Reported measurements

By experiment, one obtains for KXeO3F (Pna21, shortest of three Xe-O bonds, for Xe-O) a bond length of 1.75 Å.
Measurements on KBe2(BO3)F2 (C2, for B-O) yield a bond length of 1.35 Å.
By experiment, one obtains for Rb(UO2)(NO3)3 (shortest bond, in uranyl group, for U-O) a bond length of 1.78 Å.
By experiment, one obtains for SiC (F-43m, zincblende, for Si-C, 298 K) a bond length of 1.88 Å.
By experiment, one obtains for Fe (Fm-3m, fcc γ, for Fe-Fe) a bond length of 2.57 Å.
By experiment, one obtains for BaZnO2 (P3121, hexagonal, distorted low-quartz type, for Ba-O) a bond length of 2.64 Å.
By experiment, one obtains for CaTa4O11 (P6322, shortest, Ta(1)-O(1), for Ta-O) a bond length of 1.96 Å.
Measurements on TiO2 (P42/mnm, rutile, for Ti-O, 1173 K) yield a bond length of 1.962 Å.
Measurements on VO (Fm-3m, NaCl type, nearest cation-cation distance; usually many vacancies on both sublattices, for V-V) yield a bond length of 2.89 Å.
Measurements on HgSb4S8 (livingstonite, shortest bond, third Sb site, for Sb-S) yield a bond length of 2.47 Å.
By experiment, one obtains for Mg2Si (Fm-3m, CaF2 type, for Mg-Si) a bond length of 2.75 Å.
Measurements on PtBr3 (average, Pt(II) site, for Pt-Br) yield a bond length of 2.445 Å.
Measurements on OsCl4 (shortest (terminal) of three M-X distances in the MX6 octahedron, for Os-Cl) yield a bond length of 2.261 Å.
Measurements on Nd0.87Co4Sb9.94Ge2.28 (polycrystal, filled skutterudite, guest to mixed Sb/Ge site, for Nd-Sb) yield a bond length of 3.333 Å.
Measurements on V2O5 (orthorhombic, shortest V-O bond, along vertical axis, for V-O) yield a bond length of 1.58 Å.
Measurements on U3O8 (β, shortest U-O, two neighbours of one-third of U atoms, for U-O) yield a bond length of 1.89 Å.
By experiment, one obtains for TiC (Fm-3m, rock salt, for Ti-C) a bond length of 2.16 Å.
Measurements on Tl2Ba2CaCu2O8 (2212, Ca site partly Tl-substituted, for Ca-O, 160 K) yield a bond length of 2.463 Å.
By experiment, one obtains for Co2(OH)3Cl (rhombohedral, for Co-Cl) a bond length of 2.53 Å.
Measurements on Zr70Ni10Pt20 (amorphous, for Zr-Pt) yield a bond length of 2.89 Å.
Measurements on LaCrO3 (perovskite, average over octahedron, for Cr-O) yield a bond length of 1.97 Å.
Measurements on Ca2CrO4Cl (Pbcm, longer of two Cr-O distances, for Cr-O) yield a bond length of 1.713 Å.
Measurements on CaMgSi2O6 (C2/c, diopside, to O2 site, for Si-O) yield a bond length of 1.591 Å.
By experiment, one obtains for LiGaGe (P63mc, for Ga-Ge) a bond length of 2.54 Å.